Reported measurements

Fe51Ni49 was studied experimentally, and its saturation magnetostriction equals 25 10⁻⁶.

As measured, Fe0.81Ga0.19 (polycrystal, A2, directionally grown rod, 20 mm/h, along rod axis, strong <001> texture, no prestress) is found to have a saturation magnetostriction of 169 10⁻⁶.

Fe2.05Ti0.95O4 (Fd-3m, spinel, along [100], 77 K) was studied experimentally, and its saturation magnetostriction equals 4700 10⁻⁶.

Co0.12Fe2.88O4 (powder, particles in magnetic recording tape) was studied experimentally, and its saturation magnetostriction equals 7 10⁻⁶.

As measured, Co0.73Fe0.27 (film, as-deposited, effective value, maximum near this composition) is found to have a saturation magnetostriction of 84 10⁻⁶.

As measured, Ni95.3Co0.7V3.5 (polycrystal, 90 K) is found to have a saturation magnetostriction of -23 10⁻⁶.

As measured, Y3Fe4.3Sc0.7O12 (garnet, along [111], 300 K) is found to have a saturation magnetostriction of -0.67 10⁻⁶.

As measured, Fe0.502Co0.476V0.022 is found to have a saturation magnetostriction of 70 10⁻⁶.

As measured, Fe2.44Ti0.56O4 (along [111], 80 K) is found to have a saturation magnetostriction of 330 10⁻⁶.

As measured, Fe81Co9Zr10 (amorphous) is found to have a saturation magnetostriction of 11 10⁻⁶.

Fe80Ga20 (polycrystal, directionally grown, zero prestress) was studied experimentally, and its saturation magnetostriction equals 228 10⁻⁶.

Ni93.2Co0.5Mn6.0 (polycrystal, slowly cooled, ordered, 290 K) was studied experimentally, and its saturation magnetostriction equals -18 10⁻⁶.

Ni98.1Co0.5Cr1.1 (polycrystal, 90 K) was studied experimentally, and its saturation magnetostriction equals -32 10⁻⁶.

As measured, CoFe2O4 (Fd-3m, ceramic, spinel, isostatically pressed, after magnetic field annealing) is found to have a saturation magnetostriction of -395 10⁻⁶.

Mn0.60Fe2.40O4 (along [100], 173 K) was studied experimentally, and its saturation magnetostriction equals -2 10⁻⁶.

Fe (bcc, along [100], 293 K) was studied experimentally, and its saturation magnetostriction equals 20 10⁻⁶.

Fe0.95Si0.05 (along [111], 298 K) was studied experimentally, and its saturation magnetostriction equals -7 10⁻⁶.

As measured, Ni98.1Co0.5Cr1.1 (polycrystal, 290 K) is found to have a saturation magnetostriction of -26 10⁻⁶.

As measured, Fe79Ga20.9C0.1 (value is (3/2) lambda100, rapidly cooled, along [100]) is found to have a saturation magnetostriction of 432 10⁻⁶.

As measured, Ni94.9Co1.0Si4.1 (polycrystal, 290 K) is found to have a saturation magnetostriction of -16 10⁻⁶.

Fe (along [100]) was studied experimentally, and its saturation magnetostriction equals 20 10⁻⁶.

Co0.7Fe0.3 (along [100]) was studied experimentally, and its saturation magnetostriction equals 81 10⁻⁶.

As measured, Fe0.909Al0.091 (along [111], 77 K) is found to have a saturation magnetostriction of -19 10⁻⁶.

As measured, Fe2.9Ti0.1O4 (titanomagnetite, along [111], 290 K) is found to have a saturation magnetostriction of 96 10⁻⁶.